Measured properties

[experimental] CoCl2 (R-3m, CdCl2 type): Néel temperature = 24.9 K
[experimental] Mn1.8Fe0.2O3 (lower of two transitions): Néel temperature = 34 K
[experimental] YbRh2Si2 (monoisotopic 174Yb): Néel temperature = 0.08 K
[experimental] NiBr2 (R-3m, to commensurate antiferromagnetic phase): Néel temperature = 46 K
[experimental] Tb0.3Y0.7 (extrapolated to 1 bar from high-pressure data): Néel temperature = 111 K
[experimental] PrFe2Ge2 (I4/mmm, ThCr2Si2 type): Néel temperature = 14 K
[experimental] Na2Fe5Si8O22(OH)2 (crocidolite (riebeckite), amphibole, natural mineral): Néel temperature = 30 K
[experimental] TbPd3S4 (Pm-3n, NaPt3O4 type): Néel temperature = 2.55 K
[experimental] KMnF4 (non-collinear antiferromagnet): Néel temperature = 5.2 K
[experimental] UAuSn (P63/mmc, CaIn2 type): Néel temperature = 35 K
[experimental] CoO (fcc magnetic-ion lattice): Néel temperature = 291 K
[experimental] NiS (hexagonal): Néel temperature = 263 K
[experimental] FeCl2 (ferromagnetic intralayer exchange): Néel temperature = 23.55 K
[experimental] CoCl2 (CdCl2 type): Néel temperature = 25 K
[experimental] FeOCl (Pmmn): Néel temperature = 92.3 K
[experimental] LaCrO3 (Pnma, perovskite): Néel temperature = 290 K